Experimental results

Q: What bond length has been measured for CaMg(CO3)2 (R-3, dolomite, for Ca-O)?
A: 2.3816 Å.

Task: give the experimental result for FeSO4(H2O) (shortest metal-oxygen distance in octahedron, for Fe-O).
Answer: bond length 2.03 Å

Q: What bond length has been measured for LiOH (PbO type, for Li-O)?
A: 1.97 Å.

Q: What bond length has been measured for Be (P63/mmc, hcp, mean Be-Be distance, for Be-Be)?
A: 2.25 Å.

Task: give the experimental result for OsB2 (for Os-B).
Answer: bond length 2.23 Å

Task: give the experimental result for Al2SiO5 (andalusite, octahedral Al site, two shortest bonds, for Al-O).
Answer: bond length 1.83 Å

Task: give the experimental result for Y3Ga5O12 (Ia-3d, garnet, longer of two Y-O distances, for Y-O).
Answer: bond length 2.4277 Å

Task: give the experimental result for GdAlO3 (Pnma, GdFeO3-type perovskite, mean over the BO6 octahedron, for Al-O).
Answer: bond length 1.905 Å

Q: What bond length has been measured for C (graphite, within layer, for C-C, in the basal plane)?
A: 1.415 Å.

Task: give the experimental result for CsI (Pm-3m, CsCl type, for Cs-I).
Answer: bond length 3.96 Å

Q: What bond length has been measured for Cr2Te3 (P-31c, powder, Cr(3) site, shorter of two distances, for Cr-Te, 293 K)?
A: 2.72 Å.

Q: What bond length has been measured for FePO4 (P3121, berlinite type, for P-O)?
A: 1.526 Å.

Q: What bond length has been measured for FeF2 (P42/mnm, rutile, apical bond, two per octahedron, for Fe-F)?
A: 2 Å.

Q: What bond length has been measured for PbZrF6 (β-BaZrF6 type, B-site F of ZrF8 dodecahedron, for Zr-F)?
A: 2 Å.

Q: What bond length has been measured for Co2P4O12 (mean over all PO4 tetrahedra, for P-O)?
A: 1.55 Å.

Q: What bond length has been measured for Na4Sn2Ge4O12(OH)4 (P-1, shortest at Ge(2) site, for Ge-O)?
A: 1.706 Å.

Task: give the experimental result for XeF6 (Fm-3c, IV (cubic), apical F, tetramer, for Xe-F).
Answer: bond length 1.84 Å

Task: give the experimental result for CdTe (for Cd-Te).
Answer: bond length 2.804 Å

Q: What bond length has been measured for Al4.5Si1.5O9.75 (Pbam, 3/2-mullite, tetrahedral T*-O2, partly occupied site, average structure, for (Al,Si)-O)?
A: 1.773 Å.

Q: What bond length has been measured for Ni3Al (Pm-3m, L1_2 (γ'), from lattice parameter, a/sqrt2, for Ni-Al, 298 K)?
A: 2.524 Å.

Task: give the experimental result for SiO2 (mean metal-oxygen distance in coordination shell, for Si-O).
Answer: bond length 1.61 Å

Q: What bond length has been measured for AlCl3 (for Al-Cl)?
A: 2.325 Å.

Task: give the experimental result for Ag12Al12Si12O48 (Pm-3m, zeolite A, dehydrated, within octahedral Ag6 cluster, for Ag-Ag).
Answer: bond length 2.93 Å

Q: What bond length has been measured for Lu2SiO5 (C2/c, Ce-doped, mean of six-coordinate Lu2 site, for Lu-O, 298 K)?
A: 2.2265 Å.